## Al4Si2N4O4 (β)
Measured results
unit cell: c = 3.005 Å